Measured properties

## BaSi2 (orthorhombic BaSi2 type, indirect, 300 K)
Lab-measured results
band gap: 1.3 eV

## GaSb (linear extrapolation to 0 K, 0 K)
Lab-measured results
band gap: 0.8 eV

## ZnSe
Lab-measured results
band gap: 2.57 eV

## SiC (P63mc, 4H, indirect, 2 K)
Lab-measured results
band gap: 3.29 eV